{"formula": "AlPO4 (298 K)", "source": "experimental", "density [g/cm³]": 2.6}
{"formula": "Sb (metallic allotrope)", "source": "experimental", "density [g/cm³]": 6.7}
{"formula": "LiNbO3 (R3c, congruent composition, Li/Nb = 0.944)", "source": "experimental", "density [g/cm³]": 4.647}
{"formula": "Cd0.7Zn0.3Se (300 K)", "source": "experimental", "density [g/cm³]": 5.5}
{"formula": "Na2Cu(CO3)2(H2O)3 (P21/c)", "source": "experimental", "density [g/cm³]": 2.314}
{"formula": "Ir (specific gravity relative to water)", "source": "experimental", "density [g/cm³]": 22.41}
{"formula": "NH4NO3 (solid, 298 K)", "source": "experimental", "density [g/cm³]": 1.725}
{"formula": "LiSm3SiS7 (hexagonal, calculated from lattice parameters)", "source": "experimental", "density [g/cm³]": 4.8}
{"formula": "Ca9B26O46Cl4(H2O)25 (ruitenbergite, monoclinic)", "source": "experimental", "density [g/cm³]": 2.13}
{"formula": "FeSi2 (298 K)", "source": "experimental", "density [g/cm³]": 4.93}
{"formula": "W3V5O20 (C2/m, monoclinic, R-Nb2O5 type)", "source": "experimental", "density [g/cm³]": 5.21}
{"formula": "FeCO3 (siderite, natural mineral, specific gravity)", "source": "experimental", "density [g/cm³]": 3.85}
{"formula": "Na4SnBe2(Si3O9)2(H2O)2 (C2/c, sorensenite, from X-ray cell)", "source": "experimental", "density [g/cm³]": 2.92}
{"formula": "TiBr3", "source": "experimental", "density [g/cm³]": 4.4}
{"formula": "Li1.58Ag0.42ZnSnS4 (orthorhombic)", "source": "experimental", "density [g/cm³]": 3.526}
{"formula": "AlN (ceramic, 99% purity)", "source": "experimental", "density [g/cm³]": 3.3}